Measured properties

In the laboratory, Nd(Zn0.5Ti0.5)O3 (ceramic, microwave) shows a static permittivity of 36.
According to lab measurements, La4Mg3W3O18 (ceramic, A- and B-site ordered perovskite, microwave frequency) has a static permittivity of 24.
According to lab measurements, NH4H2PO4 (tetragonal, point group -42m, clamped, along c) has a static permittivity of 14.
According to lab measurements, Al2O3 (film, approximate value) has a static permittivity of 8.
In the laboratory, MgWO4 (eps11 component, 5-500 kHz, 298 K) shows a static permittivity of 18.
According to lab measurements, Si (low frequency (e.g. 60 Hz or 1 kHz)) has a static permittivity of 12.
According to lab measurements, Sr4KLiNb10O30 (at 1.2 MHz, in the basal plane, 298 K) has a static permittivity of 900.
According to lab measurements, KNO3 (orthorhombic, along a, 298 K) has a static permittivity of 5.
According to lab measurements, Ca(In0.5Nb0.5)O3 (ceramic, microwave frequency) has a static permittivity of 30.
In the laboratory, Ba2Ti9O20 (ceramic, microwave, 2-5 GHz) shows a static permittivity of 39.
In the laboratory, Li0.5Bi0.5MoO4 (ceramic, microwave frequency, 88.5% dense, cold sintered, pressed at room temperature then heated) shows a static permittivity of 37.
In the laboratory, Al2O3 (ceramic, at 1 MHz, cofired substrate with SiO2-MgO-CaO additive) shows a static permittivity of 9.8.
In the laboratory, Sr3CoTa2O9 (ceramic, at microwave frequency) shows a static permittivity of 23.
In the laboratory, LiFe5O8 (spinel, microwave material, real part) shows a static permittivity of 15.
In the laboratory, Ba0.5Sr0.5TiO3 (ceramic, cubic, at 1 kHz, grain size 0.28 um, loss tangent 1.31, 298 K) shows a static permittivity of 1180.
According to lab measurements, SbCl3 has a static permittivity of 5.3.
According to lab measurements, MnWO4 (ceramic, at microwave frequency) has a static permittivity of 14.
According to lab measurements, Si3N4 (ceramic, 96% purity) has a static permittivity of 9.4.
In the laboratory, RbH2AsO4 (tetragonal, point group -42m, unclamped, along c) shows a static permittivity of 27.
In the laboratory, AlF3 shows a static permittivity of 6.
In the laboratory, CdSe (in the basal plane, 300 K) shows a static permittivity of 9.3.
In the laboratory, ZrO2 (film, quasistatic, sol-gel, mixed tetragonal and monoclinic) shows a static permittivity of 24.
According to lab measurements, Sr0.5Ba0.5Nb2O6 (tetragonal (4mm), along a) has a static permittivity of 370.
According to lab measurements, CuI (F-43m, γ, zincblende) has a static permittivity of 7.1.
According to lab measurements, Sb2Se3 (orthorhombic, along c) has a static permittivity of 120.
According to lab measurements, KH2AsO4 (paraelectric, point group -42m, unclamped (constant stress), in the basal plane) has a static permittivity of 54.
According to lab measurements, Te (constant strain, along c) has a static permittivity of 53.
According to lab measurements, RbCl (Fm-3m, NaCl structure, 75 K) has a static permittivity of 4.6.
In the laboratory, Sr9Ce2Ti12O37 (ceramic, microwave frequency) shows a static permittivity of 173.
In the laboratory, Ca0.8Sr0.2TiO3 (ceramic, at microwave frequency) shows a static permittivity of 167.
In the laboratory, Pb(Ti0.48Zr0.52)O3 (ceramic, poled, perpendicular to poling axis, constant strain) shows a static permittivity of 612.
According to lab measurements, Ca0.7La0.15Nd0.15Ti0.7Al0.3O3 (ceramic, microwave frequency) has a static permittivity of 42.